Q: What cohesive energy has been measured for Ge (heat of formation of monatomic gas)?
A: 90 kcal/mol.